Experimental results

Experiment gives Hg3K (congruent melting not certain) a melting point of 201 °C. Experiments find that P4N4Cl8 has a melting point of 123 °C. Experiment gives InBr2 a melting point of 235 °C. Experiment gives TiIr (congruent) a melting point of 2130 °C. Experiment gives GeSe2 (orthorhombic, congruent) a melting point of 740 °C. Experiments find that Na2GeO3 (congruent) has a melting point of 1060 °C. Experiment gives NaFeO2 a melting point of 1350 °C. Experiment gives TlF3 a melting point of 550 °C.